| composition | unit cell, measured |
|---|---|
| WS2 (rhombohedral) | a = 3.162 Å, c = 18.5 Å |
| Na2CO3 (P63/mmc, α, 773 K) | c = 6.5 Å |
| Pr3Co11B4 (P6/mmm, Ce3Co11B4 type, 298 K) | a = 5.147 Å |
| Pb5Sn3Sb2S14 (franckeite) | a = 46.9 Å, b = 5.82 Å, c = 17.3 Å |
| Si (P63/mmc, δ-Si, α-La type, decompressed from β-Si) | a = 3.8 Å, c = 6.28 Å |
| La2Hf2O7 (Fd-3m, powder, pyrochlore, calcined at 1300 °C) | a = 10.764 Å |
| Au6Hg5 (P63/mcm, hexagonal, in equilibrium with Au3Hg) | a = 6.984 Å, c = 10.151 Å |
| Na3Zr2PSi2O12 (powder, monoclinic) | a = 15.6 Å |
| UO2 (Fm-3m, fluorite, 1219 K) | a = 5.525 Å |
| LaAlO3 (pseudocubic, in-plane substrate value) | a = 3.789 Å |
| Yb0.5Eu0.5Fe2O4 (R-3m, YbFe2O4 type) | a = 3.486 Å |
| ErAl2 | a = 7.79 Å |